| compound | hole mobility [cm²/(V s)], measured |
|---|---|
| AlSb (relatively pure samples, Hall, 300 K) | 420 |
| Se0.1Te0.9 (trigonal, along c) | 1000 |
| FeSi2 (Cmce, polycrystal, β, Mn-doped, p-type, 298 K) | 8 |
| TlInSe2 | 450 |
| Te (γ-Se type) | 560 |
| Ag2Te (P2/m, α, monoclinic) | 1000 |
| Si (Fd-3m, diamond, drift, 300 K) | 500 |
| Hg0.7Cd0.3Te (p-type, 77 K) | 500 |
| Ge (n-type, electron density 7e12 per cm3, 300 K) | 2000 |
| ZnCr2Se4 (Fd-3m, 5.2e+16 carriers per cm³, spinel, undoped, not annealed, Hall, 298 K) | 6 |
| Si (Fd-3m, diamond cubic, typical maximum observed, 300 K) | 495 |
| Ga2O3 (film, 2.9e+15 carriers per cm³, β, N-doped p-type, on sapphire, 298 K) | 41.4 |
| Si (intrinsic, 300 K) | 471 |
| PbS (polycrystal, 1e+16 carriers per cm³, undoped pellet consolidated from nanocrystals, limited by grain-boundary barriers, Hall, 298 K) | 20 |
| PbTe (1.6e+18 carriers per cm³, p-type, Ag-doped 1.86e-3 at.%, Hall, 300 K) | 880 |
| CuAlO2 (film, 1.4e+18 carriers per cm³, delafossite, oxygen-annealed film) | 0.2 |
| SiC (P63mc, 1e+16 carriers per cm³, 6H, p-type, carriers is acceptor density, 300 K) | 90 |
| Si (Fd-3m, diamond, 298 K) | 470 |
| Si (film, 6.3e+16 carriers per cm³, Ga-doped p-type, LPE from Sn melt, cooled 1 C/min) | 198 |
| InP (maximum mobility) | 150 |
| Si (1e+17 carriers per cm³, 300 K) | 350 |
| SnS (film, 1e+16 carriers per cm³, orthorhombic, p-type, sulphurised at 300 C, Hall) | 0.96 |
| AlSb (listed as light-hole mobility, 298 K) | 550 |
| Tl6SeI4 | 81 |